{"formula": "Cu2Se", "source": "experimental", "density [g/cm³]": 6.7}
{"formula": "Mn3(PO4)2(H2O)3 (reddingite, natural mineral, may contain a little Fe)", "source": "experimental", "density [g/cm³]": 3.1}
{"formula": "TeI4 (Pnma, orthorhombic)", "source": "experimental", "density [g/cm³]": 5}
{"formula": "PuH3 (trigonal)", "source": "experimental", "density [g/cm³]": 9.6}
{"formula": "CuS (covellite, 298 K)", "source": "experimental", "density [g/cm³]": 4.7}
{"formula": "Cu3AsS4 (Pmn21, enargite, calculated from X-ray cell)", "source": "experimental", "density [g/cm³]": 4.4}
{"formula": "(NH4)In(OH)PO4 (tetragonal, calculated from X-ray cell)", "source": "experimental", "density [g/cm³]": 3.3}
{"formula": "Ca3(HSiO4)2(H2O)2 (afwillite, given as specific gravity)", "source": "experimental", "density [g/cm³]": 2.6}
{"formula": "Mg6Mn2(CO3)(OH)16(H2O)4 (desautelsite, calculated from X-ray cell)", "source": "experimental", "density [g/cm³]": 2.1}
{"formula": "Pb3Al9(PO4)4(SO4)2(OH)18 (R-3m, orpheite, from X-ray cell)", "source": "experimental", "density [g/cm³]": 4}
{"formula": "Al (solid at melting point, 933.6 K)", "source": "experimental", "density [g/cm³]": 2.5}
{"formula": "Ca2(HPO4)(SO4)(H2O)4 (Cc, ardealite)", "source": "experimental", "density [g/cm³]": 2.3}